{"formula": "Co (polycrystal, annealed, 99.65% Co, 294 K)", "source": "lab-measured", "Vickers hardness [GPa]": 1.25}
{"formula": "SiC0.76N0.32 (amorphous, 293 K)", "source": "lab-measured", "Vickers hardness [GPa]": 38}